Experimental results

Researchers measured RbBiGeS4 (monoclinic) and found that its monoclinic angle β is 109.08 °. When Ca0.02Na0.01Fe5.46Mg1.47Mn0.06Si7.86Al0.01O21.96(OH)2.04 (powder, amosite (fibrous grunerite)) is measured, the monoclinic angle β is 101.83 °. When WO3 (α, low-temperature monoclinic, low-temperature phase, stable -143 to -50 C) is measured, the monoclinic angle β is 91.7 °. Researchers measured Ca2SiO4 (β, stabilised with B2O3) and found that its monoclinic angle β is 94.6 °. Researchers measured (NH3OH)Br (solid, monoclinic) and found that its monoclinic angle β is 120.8 °. When K2Mn3(AsO4)3 is measured, the monoclinic angle β is 114.46 °. Researchers measured Sm2O2SO4 (powder) and found that its monoclinic angle β is 107.27 °. Researchers measured NiCl2(H2O)6 (CoCl2·6H2O type, monoclinic) and found that its monoclinic angle β is 122.17 °. Researchers measured Cs3(AuBr4)2Br3 and found that its monoclinic angle β is 93.65 °. Researchers measured Na3AlSiTe4 (monoclinic) and found that its monoclinic angle β is 107.4 °. When KRbO6 (RbO3 type, disordered K/Rb) is measured, the monoclinic angle β is 122.83 °. Researchers measured Sr3Al2P4 (monoclinic) and found that its monoclinic angle β is 91.13 °. When HfO2 (monoclinic) is measured, the monoclinic angle β is 99.22 °. When ZrCl4 (monoclinic) is measured, the monoclinic angle β is 109.3 °. Researchers measured Pu2B12O18(OH)4Br2(H2O)3.5 and found that its monoclinic angle β is 90.028 °. When Pb6Bi2S9 (aschamalmite) is measured, the monoclinic angle β is 91 °. Researchers measured TaAs2 (NbAs2 type) and found that its monoclinic angle β is 119.75 °. When In6S7 (monoclinic) is measured, the monoclinic angle β is 108.2 °. Researchers measured K3Fe(CN)6 (monoclinic) and found that its monoclinic angle β is 107.5 °. When K0.35Na0.65AlSi3O8 (powder, high-temperature monoclinic alkali feldspar, synthetic) is measured, the monoclinic angle β is 116.2 °. Researchers measured (NH4)3Ga2(PO4)3 (monoclinic) and found that its monoclinic angle β is 111.28 °. When MgSO4(H2O)4 (leonhardtite) is measured, the monoclinic angle β is 90.85 °. When Ni3.08Sn4 is measured, the monoclinic angle β is 105.17 °. When Nd(OH)2NO3(H2O) (powder) is measured, the monoclinic angle β is 113.73 °.